Ni50Ga42Ge8 (P213, FeSi type (B20)) was studied experimentally, and its unit cell equals a = 4.65 Å.